Values from experiment

Measurements on Si (diamond, 300 K) yield an electron mobility of 1600 cm²/(V s).
Measurements on SrSnO3 (film, Nd-doped, pulsed laser deposited) yield an electron mobility of 0.1 cm²/(V s).
Measurements on Ga2O3 (5.7e+18 carriers per cm³, β, optical mobility from plasma broadening, taking m*=0.28; n-type, Sn-doped, along b) yield an electron mobility of 56 cm²/(V s).
Measurements on HgS (α, in the basal plane) yield an electron mobility of 10 cm²/(V s).
By experiment, one obtains for GaSb (film, n-type, highest obtained, Hall, 300 K) an electron mobility of 4000 cm²/(V s).
Measurements on Bi2Te3 (film, 9.5e+20 carriers per cm³, sputtered layered-structure film, 298 K) yield an electron mobility of 12 cm²/(V s).
Measurements on CdO (film, In-doped, MOCVD on glass at 410 C) yield an electron mobility of 70 cm²/(V s).
Measurements on ZnO (film, 2.3e+20 carriers per cm³, Al-doped, sputtered on glass at 250 C) yield an electron mobility of 36 cm²/(V s).
Measurements on InSb (I, n-type, high-purity zone-refined, 300 K) yield an electron mobility of 100000 cm²/(V s).
Measurements on InSb (1.2e+15 carriers per cm³, n-type, ohmic (low field), 77 K) yield an electron mobility of 260000 cm²/(V s).
Measurements on PbS (Fm-3m, halite, 298 K) yield an electron mobility of 800 cm²/(V s).
By experiment, one obtains for Si (300 K) an electron mobility of 1440 cm²/(V s).